Reported measurements

| formula | saturation moment per atom [μB], experimental |
|---|---|
| Fe0.841Si0.159 (extrapolated to 0 K) | 1.67 |
| Y3Ni7B2C (P63/mmc, at 5 T, 5 K) | 0.0215 |
| Fe4N | 1.78 |
| Li0.5FeGa1.5O4 (spinel, slowly cooled) | 0.171 |
| Ni (saturation moment) | 0.61 |
| Fe0.9Cu0.1 (bcc, per Fe atom, extrapolated to 0 K, nanocrystalline metastable alloy, 0 K) | 1.92 |
| Fe0.6Ni0.4 (extrapolated to 0 K) | 1.82 |
| PdMnSb (F-43m, C1b) | 1.32 |
| Fe16N2 (I4/mmm, α″, at unit-cell volume 205.8 A3) | 2.49 |
| Sr2FeMoO6 (polycrystal, tetragonal double perovskite, strong Fe/Mo disorder, annealed 960 C) | 0.22 |
| EuO (Fm-3m, NaCl type, 0 K) | 3.4 |
| Mn2.1Sn0.9O4 (Fd-3m, spinel) | 0.0564 |